Task: give the experimental result for Ca10(SiO4)3(SO4)3(F0.16Cl0.48(OH)1.36) (apatite, monoclinic, unique axis c).
Answer: unit cell a = 9.476 Å, b = 9.508 Å, c = 6.919 Å

Task: give the experimental result for Cu4Sn7S16 (trigonal).
Answer: unit cell a = 7.379 Å

Task: give the experimental result for Y0.25La0.75TiO3 (orthorhombic perovskite).
Answer: unit cell a = 5.57 Å, b = 5.633 Å, c = 7.864 Å

Task: give the experimental result for Ga3Te3I (Al3Te3I type).
Answer: unit cell a = 11.168 Å, b = 4.102 Å, c = 19.529 Å